What is the band gap of Cr5Si3? It has none, as it is a metal. ZnCe6Si2S14 is characterized by a band gap of around 1.8 eV. MgPtSi has no band gap: it is a metal. The conduction band of Cd4SiS6 lies around 2.75 eV above its valence band.